Bi₄Ti₃O₁₂ exhibits a band gap of 3.1 eV. AgBi has a band gap of 0 eV. It is a metal.